composition	unit cell (lab-measured)
Ag3PO4 (H2_1)	a = 6.01 Å
BaSiO3 (orthorhombic)	a = 4.58 Å
NH4CN (P42/mcm)	a = 4.161 Å, c = 7.601 Å
LaNi4.5Sn0.5 (P6/mmm, CaCu5 type)	a = 5.104 Å, c = 4.074 Å
Th2(OH)2(NO3)6(H2O)8	a = 6.772 Å, b = 11.693 Å, c = 13.769 Å
CdI2 (β)	a = 4.24 Å
NbP2 (NbAs2 type)	a = 8.871 Å, b = 3.266 Å, c = 7.52 Å
PbO1.40 (β' pseudocubic defect-fluorite, pseudocubic cell)	a = 5.48 Å
SmPdP (P63/mmc, Ni2In type)	a = 4.198 Å, c = 7.576 Å
LiC6 (stage 1)	c = 3.737 Å
YPO4 (hexagonal)	a = 6.83 Å
CuAl2O4 (Fd-3m, H1_1 (spinel type))	a = 8.09 Å
NiCr2O4 (Fd-3m, spinel)	a = 8.305 Å
Mg (hexagonal)	a = 3.203 Å, c = 5.199 Å
Dy(Fe0.7Co0.05Al0.25)2 (Fd-3m, C15 Laves, 300 K)	a = 7.451 Å
Cr3B4 (Ta3B4 type)	a = 2.986 Å, c = 2.952 Å
Be2Ti (Fd-3m, C15 (Cu2Mg type))	a = 6.435 Å
Mn0.61V0.26S (Fm-3m, α, quenched from 1150 C)	a = 5.18 Å
Cu2FeSn3S8 (cubic)	a = 10.312 Å
LiH (Fm-3m, rock-salt, 6LiH isotopic composition, 413 K)	a = 4.101 Å
Sm2O2SO4 (powder, orthorhombic)	a = 4.2 Å
(K0.9Na0.1Rb0.1)2(Al0.6Li0.4)4(Li0.95Al0.05)2(Al1.3Si6.7)O20(OH)0.94F3.06 (lepidolite 2M2)	a = 9.04 Å, b = 5.22 Å, c = 20.21 Å
Li22Ge5 (F23, Li22Pb5 type)	a = 18.86 Å
PuNi2 (Fd-3m, Cu2Mg type, Ni-rich limit)	a = 7.115 Å
LaSF (P4/nmm, powder, PbFCl type)	a = 4.04 Å
K2Mg2(SO4)3 (langbeinite)	a = 9.98 Å
Sr2CoOsO6 (I4/m, double perovskite)	a = 5.548 Å, c = 7.956 Å
LiAlO2 (R-3m, α)	a = 2.8 Å, c = 14.216 Å
MnO2 (orthorhombic)	a = 9.27 Å, b = 2.87 Å, c = 4.53 Å
TeO2 (tellurite, orthorhombic)	a = 5.607 Å, b = 12.034 Å, c = 5.463 Å
Cr0.96Nb0.04 (Cr-side solubility limit)	a = 2.885 Å
ScIr3Si7 (R-3c)	a = 7.501 Å, c = 19.909 Å